By experiment, one obtains for Pt0.44Rh0.56 (300 K) a heat capacity of 23 J/(mol K).
Measurements on NaCl (halite, 273 K) yield a heat capacity of 50 J/(mol K).
Measurements on Ho yield a heat capacity of 29 J/(mol K).
Measurements on SeO3 (298.15 K) yield a heat capacity of 77 J/(mol K).
By experiment, one obtains for Bi (mean over 0 to 100 C, 273 to 373 K) a heat capacity of 26 J/(mol K).
By experiment, one obtains for RbBr (298 K) a heat capacity of 53 J/(mol K).
By experiment, one obtains for ICl (298 K) a heat capacity of 55 J/(mol K).
By experiment, one obtains for Na3AlF6 (cryolite, mean over range, 289 to 328 K) a heat capacity of 222 J/(mol K).
By experiment, one obtains for LiNO3(H2O)3 (298 K) a heat capacity of 200 J/(mol K).
Measurements on Pt yield a heat capacity of 25 J/(mol K).
Measurements on Ca (mean over temperature range, 274 to 373 K) yield a heat capacity of 25 J/(mol K).
Measurements on ZnS yield a heat capacity of 47 J/(mol K).
By experiment, one obtains for Cd (hexagonal, 273 to 373 K) a heat capacity of 26 J/(mol K).
By experiment, one obtains for AgBr (face centered cubic) a heat capacity of 55 J/(mol K).
By experiment, one obtains for CuI (298.15 K) a heat capacity of 54 J/(mol K).
By experiment, one obtains for NaOH (298 K) a heat capacity of 59 J/(mol K).
By experiment, one obtains for Te (258 to 373 K) a heat capacity of 26 J/(mol K).
Measurements on In (300 K) yield a heat capacity of 25 J/(mol K).
By experiment, one obtains for TaC (Fm-3m, B1, 298 K) a heat capacity of 37 J/(mol K).
Measurements on C (solid carbon, 293 K) yield a heat capacity of 8.6 J/(mol K).
By experiment, one obtains for Er (298.15 K) a heat capacity of 28 J/(mol K).
By experiment, one obtains for Zr0.97Y0.06O2.03 (ceramic, 3 mol% Y2O3, 298 K) a heat capacity of 61 J/(mol K).
By experiment, one obtains for KBr (298 K) a heat capacity of 51 J/(mol K).
By experiment, one obtains for Ca3Ti2O7 (298 K) a heat capacity of 240 J/(mol K).